Experimental results

Measurements on BaCO3 (C 1s, for C) yield a core-level binding energy of 288.6 eV.

By experiment, one obtains for H8ThMo12O42 (3d3/2, C 1s = 285 eV reference, hydration state undefined in vacuum, for Mo) a core-level binding energy of 236.6 eV.